By experiment, one obtains for Y(OH)2Cl (2s orthorhombic Ln(OH)2Cl type) a unit cell of c = 12.645 Å.
By experiment, one obtains for CsPbBi3S6 (hexagonal) a unit cell of a = 4.074 Å, c = 24.549 Å.
Measurements on NH4Ga2(GaSi3)O10(OH)2 (mica) yield a unit cell of a = 5.22 Å, b = 9.18 Å, c = 10.67 Å.
By experiment, one obtains for NpB6 (Pm-3m, CaB6 type) a unit cell of a = 4.113 Å.
By experiment, one obtains for ZnSe (P63mc, wurtzite, metastable phase) a unit cell of a = 4 Å.
By experiment, one obtains for ZnSnN2 (β-NaFeO2 type, Pbn21 setting, a = 2a_w) a unit cell of a = 6.753 Å, b = 5.842 Å, c = 5.462 Å.
By experiment, one obtains for CaNi0.5W0.5O3 (orthorhombic perovskite) a unit cell of a = 5.55 Å, b = 5.4 Å, c = 7.7 Å.
By experiment, one obtains for K6C60 (body-centered cubic) a unit cell of a = 11.39 Å.
Measurements on Ti3N1.3 (R-3m, powder, η) yield a unit cell of a = 2.981 Å, c = 21.664 Å.
By experiment, one obtains for SrAg (orthorhombic) a unit cell of a = 16.558 Å, b = 4.788 Å, c = 6.385 Å.
Measurements on Mn4K2P10O30(H2O)18 yield a unit cell of a = 14.546 Å, b = 15.211 Å, c = 9.86 Å.
Measurements on Sr10(P0.70Mn0.30O4)6F2 (P63/m, apatite) yield a unit cell of a = 9.746 Å, c = 7.308 Å.